Reported measurements

Experiment gives Ir0.37Nb0.63 (P42/mnm, D8b) a superconducting temperature of 2.4 K.
Experiment gives HgBa2Ca4Cu5O12 (P4/mmm, highest Tc, O12+delta) a superconducting temperature of 110 K.
Experiment gives HgBa2Ca3Cu4O10 a superconducting temperature of 126 K.
Experiment gives Cr0.80Os0.20 (bcc) a superconducting temperature of 2.5 K.